Laboratory data

According to lab measurements, BaTiO3 (tetragonal perovskite, 293 K) has a unit cell of a = 3.992 Å, c = 4.036 Å.
According to lab measurements, CsSm2Ti2TaO10 (P4/mmm, Dion-Jacobson) has a unit cell of a = 3.82 Å, c = 15.237 Å.
According to lab measurements, Nb3Ge0.9Te6 (orthorhombic, Ge content approximate (x about 0.9)) has a unit cell of c = 11.541 Å.
According to lab measurements, SiC (R3m, 87R) has a unit cell of a = 3.08 Å, c = 219.1 Å.
In the laboratory, Tc (P63/mmc, hcp, 298 K) shows a unit cell of a = 2.74 Å, c = 4.398 Å.
According to lab measurements, ZnLiP (Fm-3m, C1) has a unit cell of a = 5.779 Å.
In the laboratory, GaAs (n-type, net donors 1e16 cm-3) shows a unit cell of a = 5.653 Å.
In the laboratory, Al(OH)3 (gibbsite, γ) shows a unit cell of a = 8.676 Å, b = 5.07 Å, c = 9.721 Å.